By experiment, one obtains for NiCl2(H2O)6 (at 589 nm, nickelbischofite, middle principal value) a refractive index of 1.6.

By experiment, one obtains for Y3Al5O12 (Ia-3d, at 2940.3 nm, garnet, approximate, about 10% Ho-doped, at laser wavelength) a refractive index of 1.8.

Measurements on SiO2 (amorphous, film, at 550 nm, ion beam assisted deposition) yield a refractive index of 1.5.

By experiment, one obtains for BaSiO3 (amorphous, at 589 nm) a refractive index of 1.6.

Measurements on MgTi2O5 (at 589 nm, greatest principal value) yield a refractive index of 2.2.

Measurements on Ca3Fe2(SiO4)3 (Ia-3d, at 589 nm, garnet (andradite), natural gem mineral) yield a refractive index of 1.9.

By experiment, one obtains for Sr2B11O16(OH)5(H2O) (Cc, at 589 nm, veatchite, least principal value) a refractive index of 1.6.

Measurements on YAlO3 (doped with 1 at.% Nd, along c, 298 K) yield a refractive index of 2.

By experiment, one obtains for PbAl3(AsO4)(SO4)(OH)6 (R-3m, at 589 nm, hidalgoite, in the basal plane) a refractive index of 1.7.

Measurements on MgSO4(H2O)6 (at 589 nm, hexahydrite, single listed index) yield a refractive index of 1.5.

Measurements on NH4Ni(NH3)3(SCN)3 (middle principal value) yield a refractive index of 1.7.

By experiment, one obtains for BaF2 (cubic) a refractive index of 1.5.

Measurements on VSi2 (P6222, at 399.9 nm, C40, in the basal plane) yield a refractive index of 3.6.

By experiment, one obtains for LiF (at 486.1 nm) a refractive index of 1.4.

By experiment, one obtains for Zn5(OH)8Cl2(H2O) (R-3m, at 589 nm, simonkolleite, along c) a refractive index of 1.7.

Measurements on CaCl2 (at 589 nm, least principal value) yield a refractive index of 1.6.